Experimental results

As measured, Al(WO4)(OH)(H2O) (anthoinite) is found to have a density of 4.6 g/cm³.
Bi0.95Gd0.05FeO3 (film, pseudo-cubic, X-ray density) was studied experimentally, and its density equals 8.47 g/cm³.
As measured, ThPb3 (Pm-3m, powder, L12, X-ray density) is found to have a density of 12.31 g/cm³.
LaMg2H7 was studied experimentally, and its density equals 3.349 g/cm³.
Sm was studied experimentally, and its density equals 7.528 g/cm³.
As measured, AlH(UO2)(PO4)(OH)3(H2O)4 (ranunculite) is found to have a density of 3.39 g/cm³.
As measured, Ca1.55Gd0.45MnO4 (orthorhombic) is found to have a density of 4.96 g/cm³.
As measured, BPO4 (high-pressure trigonal, quartz form, X-ray density) is found to have a density of 3.069 g/cm³.
K2SnTe5 (tetragonal) was studied experimentally, and its density equals 5.02 g/cm³.
As measured, NiAl2O4 (Fd-3m, spinel) is found to have a density of 4.5 g/cm³.
Ca3Ge(SO4)2(OH)6(H2O)3 (P-62c, schaurteite, measured specific gravity) was studied experimentally, and its density equals 2.65 g/cm³.
CaAl4Si2O10(OH)2 (C2/c, margarite, calculated from X-ray cell) was studied experimentally, and its density equals 3.077 g/cm³.